Reported measurements

Measurements on NaCl (from intrinsic and extrinsic slopes) yield a Schottky defect formation energy of 227 kJ/mol. Measurements on LiCl (Fm-3m, sodium chloride structure) yield a Schottky defect formation energy of 204.1 kJ/mol. Measurements on LiI yield a Schottky defect formation energy of 110 kJ/mol. Measurements on KCl yield a Schottky defect formation energy of 244 kJ/mol. By experiment, one obtains for NaCl a Schottky defect formation energy of 240 kJ/mol. Measurements on CsCl yield a Schottky defect formation energy of 171 kJ/mol. Measurements on NaF (Fm-3m, sodium chloride structure) yield a Schottky defect formation energy of 233.1 kJ/mol.